According to lab measurements, U2Al3Cu7 (P6/mmm, CaCu5 type) has a density of 8.85 g/cm³.
In the laboratory, SiC (fiber) shows a density of 3.2 g/cm³.
According to lab measurements, DyCl3(H2O)6 has a density of 2.525 g/cm³.
According to lab measurements, (Al2O3)1.74(GeO2) (ceramic, germanium mullite) has a density of 3.67 g/cm³.
In the laboratory, MoB (I41/amd, α, theoretical (X-ray) density) shows a density of 8.77 g/cm³.
In the laboratory, Ca2SiO4 (β, larnite) shows a density of 3.338 g/cm³.
According to lab measurements, RhSb (Pnma, MnP type, bracketed value, consistent with X-ray cell) has a density of 10.27 g/cm³.
In the laboratory, P (white, printed as specific gravity, 293 K) shows a density of 1.82 g/cm³.
In the laboratory, BeTe (F-43m, zincblende, calculated density) shows a density of 5.09 g/cm³.
In the laboratory, CoF2 (tetragonal) shows a density of 4.46 g/cm³.
According to lab measurements, TaB2 has a density of 12.38 g/cm³.
According to lab measurements, CsI (Pm-3m, CsCl structure, X-ray density, 298 K) has a density of 4.509 g/cm³.
According to lab measurements, MnCO3 (R-3c, rhodochrosite, from X-ray cell) has a density of 3.72 g/cm³.
According to lab measurements, NaBH3CN (301 K) has a density of 1.199 g/cm³.
In the laboratory, Rb2O2 shows a density of 3.8 g/cm³.
In the laboratory, CaMoO4 (powellite) shows a density of 4.256 g/cm³.